[measured] MoO2 (P21/c, 298 K): standard entropy = 46 J/(mol K)
[measured] Co3N (298 K): standard entropy = 99 J/(mol K)
[measured] CrSi2 (hexagonal, 298 K): standard entropy = 59 J/(mol K)
[measured] Pt (Fm-3m, fcc, 298 K): standard entropy = 42 J/(mol K)
[measured] UO2Cl2 (298 K): standard entropy = 151 J/(mol K)
[measured] KO2 (tetragonal, 298 K): standard entropy = 123 J/(mol K)
[measured] Ag2SeO4 (orthorhombic, 298 K): standard entropy = 225 J/(mol K)
[measured] K3Fe(CN)6 (298 K): standard entropy = 420 J/(mol K)